Laboratory data

composition, source, cohesive energy [kcal/mol]
Hf (298 K), experimental, 148.5
"Zn (enthalpy of atomisation at 298 K, 298.15 K)", experimental, 31.17
AlI3 (298 K), experimental, 209
SrBr2, experimental, 263.6
"Cu (Fm-3m, fcc, sublimation enthalpy at 298 K, 298 K)", experimental, 81.53
W (heat of atomisation), experimental, 200
"Au (heat of sublimation at 25 C, 298 K)", experimental, 90.5
"Cu (enthalpy of atomization at 300 K, 300 K)", experimental, 81